Measured properties

Measurements on FeSi yield a heat of fusion of 70.41 kJ/mol.